{"formula": "Ni (99.8% purity)", "source": "lab-measured", "resistivity [μΩ cm]": 7.98}
{"formula": "Pd0.503Ag0.497 (formula converted from nominal weight percent)", "source": "lab-measured", "resistivity [μΩ cm]": 31.5}
{"formula": "Ni0.9Rh0.1", "source": "lab-measured", "resistivity [μΩ cm]": 28.8}
{"formula": "WSi2", "source": "lab-measured", "resistivity [μΩ cm]": 38.2}
{"formula": "Sc (P63/mmc, hcp, ideal resistivity, residual part subtracted, 295 K)", "source": "lab-measured", "resistivity [μΩ cm]": 46.8}
{"formula": "Fe0.904Ni0.096 (293 K)", "source": "lab-measured", "resistivity [μΩ cm]": 25.5}
{"formula": "Fe (conductivity, very pure, soft, annealed, 273 K)", "source": "lab-measured", "resistivity [μΩ cm]": 8.85}
{"formula": "Fe3O4 (conductivity, approximate, above Verwey transition)", "source": "lab-measured", "resistivity [μΩ cm]": 5000}
{"formula": "Cu0.2836Ni0.7164 (273 K)", "source": "lab-measured", "resistivity [μΩ cm]": 40.19}
{"formula": "Be (hexagonal close-packed)", "source": "lab-measured", "resistivity [μΩ cm]": 4}
{"formula": "Au (ideal, residual resistivity subtracted, 295 K)", "source": "lab-measured", "resistivity [μΩ cm]": 2.2}
{"formula": "Au (373 K)", "source": "lab-measured", "resistivity [μΩ cm]": 2.84}